Researchers measured LiTaO3 (at 4000 nm, in the basal plane) and found that its refractive index is 2.0335.
When LiNbO3 (wavelength not stated; Li/Nb = 0.95, along c) is measured, the refractive index is 2.208.
Researchers measured CaAl2Si7O18(H2O)6 (Cm, at 589 nm, heulandite, middle principal value) and found that its refractive index is 1.5.
When CaMgSi2O6 (diopside, yellow light, least principal value) is measured, the refractive index is 1.6727.
Researchers measured CdS (P63mc, wurtzite, long-wavelength electronic limit) and found that its refractive index is 2.29.
Researchers measured K2Mg(CO3)2(H2O)4 (P21/c, at 589 nm, baylissite, middle principal value) and found that its refractive index is 1.485.
When Ca2Mg5Si8O22F2 (at 589 nm, fluor-tremolite, monoclinic, least principal value) is measured, the refractive index is 1.581.
Researchers measured NaCl (at 656 nm, 293 K) and found that its refractive index is 1.5405.
When NaF (at 589 nm, villiaumite, mean index) is measured, the refractive index is 1.33.
When BaTiO3 (cubic, approximate, above Curie point) is measured, the refractive index is 2.4.
When LiNbO3 (at 589 nm, along c, 293 K) is measured, the refractive index is 2.215.
Researchers measured CaAl2SiO6 (at 589 nm, clinopyroxene, greatest principal value) and found that its refractive index is 1.735.
Researchers measured Th(SO4)2(H2O)8 (at 589 nm, least principal value) and found that its refractive index is 1.53.
When (NH4)2Mn(BeF4)2(H2O)6 (at 589 nm, middle principal value) is measured, the refractive index is 1.386.
Researchers measured Mg2Si2O6 (Pbca, at 589 nm, enstatite (orthopyroxene), pure end-member, middle principal value) and found that its refractive index is 1.653.
Researchers measured CaAl2Si4O12(H2O)4 (at 589 nm, laumontite, single mean value for anisotropic crystal) and found that its refractive index is 1.52.